Measurements on Ti0.85VFe0.15 yield a unit cell of a = 3.08 Å.
Measurements on Ca3(AsO4)2(H2O)10 (triclinic) yield a unit cell of a = 12.56 Å, b = 12.16 Å, c = 6.195 Å.
By experiment, one obtains for AgPbSb3S6 (andorite VI (senandorite), orthorhombic) a unit cell of a = 13 Å.
Measurements on Li10GeP2S12 (P42/nmc, Li10GeP2S12 type) yield a unit cell of a = 8.718 Å, c = 12.635 Å.
Measurements on CaS yield a unit cell of a = 5.697 Å.
By experiment, one obtains for Os2Si3 (orthorhombic Ru2Ge3 type) a unit cell of a = 11.158 Å.
By experiment, one obtains for Hg2(NO3)2(H2O)2 (monoclinic) a unit cell of a = 8.64 Å, b = 7.52 Å, c = 6.3 Å.
By experiment, one obtains for Na2Au (I4/mcm, C16) a unit cell of a = 7.415 Å, c = 5.522 Å.
By experiment, one obtains for Zr3N4 (I-43d, cubic, Th3P4 type) a unit cell of a = 6.74 Å.
Measurements on Al65Cu20Fe8Cr7 (decagonal quasicrystal, rounded period along tenfold axis, along c) yield a unit cell of c = 12 Å.
Measurements on Al3.829Fe0.264Ti0.083Si1.824O9.912 (mullite, mullite phase in sintered ceramic) yield a unit cell of a = 7.564 Å, b = 7.711 Å, c = 2.893 Å.
By experiment, one obtains for NaCaB5O9(H2O)8 (ulexite) a unit cell of a = 8.73 Å, b = 12.75 Å, c = 6.7 Å.
Measurements on Ga2O3 (hexagonal cell) yield a unit cell of a = 4.982 Å, c = 13.433 Å.
By experiment, one obtains for EuAu2Si2 (I4/mmm, powder, ThCr2Si2 type) a unit cell of a = 4.352 Å, c = 10.11 Å.
By experiment, one obtains for AmI3 a unit cell of a = 7.42 Å, c = 20.55 Å.
By experiment, one obtains for LiMn2O4 (spinel) a unit cell of a = 8.25 Å.